Reported measurements

| compound | bond length [Å], lab-measured |
|---|---|
| TlSr1.3Nd0.7CaCu2O7 (equatorial Cu-O, for Cu-O) | 1.9 |
| SrCO3 (Pnma, strontianite, aragonite type, shortest of several Sr-O distances, for Sr-O) | 2.6 |
| WN (Fm-3m, NaCl type (B1), for W-N) | 2.1 |
| Pb (for Pb-Pb) | 3.5 |
| Sn (white, tetragonal, for Sn-Sn, 298 K) | 3 |
| NaAlSi2O6 (C2/c, jadeite, mean, tetrahedral Si, for Si-O, 300 K) | 1.6 |
| GaAs (for Ga-As, 300 K) | 2.4 |
| LiAlSi2O6 (spodumene (clinopyroxene), mean of 6 bonds, M2 site, for Li-O) | 2.2 |
| Ni2SiO4 (mean M-X distance, for Ni-O) | 2.1 |
| CaAl2Si2O8 (P-1, anorthite, mean of T2mzi site, for Al-O) | 1.8 |
| FeO (Fm-3m, rocksalt, for Fe-O) | 2.2 |
| SO2(NHAg)2 (P21/c, for S-N) | 1.6 |
| NiS2 (Pa-3, powder, pyrite type, for S-S) | 2.1 |
| FeSiF6(H2O)6 (R-3m, for Si-F) | 1.7 |
| K2CuCl4(H2O)2 (mitscherlichite, square-planar bond, for Cu-Cl) | 2.3 |
| FeSbS (P21/c, arsenopyrite type, longest of three Fe-Sb bonds, for Fe-Sb) | 2.6 |
| In2O3 (Tl2O3 type, for In-O) | 2.1 |
| K8Nb7P7O39 (P-1, shortest at P2 site, average structure of modulated phase, for P-O, 293 K) | 1.5 |
| Ca(OH)2 (CdI2 type, for O-H) | 0.96 |
| Na2CrOH(CrO4)2 (P21/m, shortest Na-O, for Na-O) | 2.4 |
| ScB2 (P6/mmm, AlB2 type, for Sc-B) | 2.5 |
| SiO2 (Cc, α-tridymite, Si4 site, mean over SiO4 tetrahedron, for Si-O) | 1.6 |
| RuAs2 (loellingite, for As-As, 298 K) | 2.5 |
| CaCu3Mn4O12 (Im-3, distorted perovskite, NaMn7O12 type, twelve equidistant neighbours, for Ca-O) | 2.6 |